Table 6. Gap of some solids
Material	$E_g$ (eV)
GdMo₆Se₈	0
In₂Mo₁₅Se₁₉	0